FeS2 (pyrite) | measured | density 5.011 g/cm³
Al(OH)3 (P21/c, gibbsite, printed as specific gravity) | measured | density 2.42 g/cm³
PbGa2S4 (orthorhombic, X-ray density) | measured | density 4.94 g/cm³
AsS (realgar, specific gravity) | measured | density 3.55 g/cm³
MgB2 | measured | density 2.63 g/cm³
Pb3B(PO4)3 (orthorhombic, X-ray density from cell) | measured | density 5.851 g/cm³
Cu (fibre or wire) | measured | density 8.9 g/cm³
Li2SnSe3 (monoclinic, calculated from X-ray cell) | measured | density 4.078 g/cm³
Cd4GeS6 (monoclinic, calculated from X-ray cell) | measured | density 4.67 g/cm³
Sr6Ta2O11 | measured | density 6.088 g/cm³
ThSiO4 (P21/c, β, monazite type (huttonite), synthetic, from α-ThSiO4 at 1400 C) | measured | density 7.2 g/cm³
Ga2O3 (α) | measured | density 6.4 g/cm³
K2NbF7 (P21/c, monoclinic) | measured | density 3.21 g/cm³
CuAlAsO5 (urusovite, calculated from X-ray cell) | measured | density 3.93 g/cm³
Y3Al5O12 (Ia-3d, garnet, printed as specific gravity) | measured | density 4.6 g/cm³
Mg2(PO4)(OH) (holtedahlite, calculated from X-ray cell) | measured | density 2.936 g/cm³
Cu3GdS3 (monoclinic) | measured | density 5.8 g/cm³
SrB6O10(H2O)4 (P21/c, tunellite) | measured | density 2.4 g/cm³
Lu (293 K) | measured | density 9.8 g/cm³
MgO (Fm-3m, periclase, given as specific gravity) | measured | density 3.58 g/cm³
Fe2Al5 | measured | density 3.963 g/cm³
Al2BeO4 (Pnma, chrysoberyl, mineral specific gravity) | measured | density 3.7 g/cm³
Mo (polycrystal, >99% pure, annealed, 298 K) | measured | density 10.22 g/cm³
(NH4)4Mn9B2(OH)2(HPO4)4(PO4)6 (C2/c, X-ray density) | measured | density 2.971 g/cm³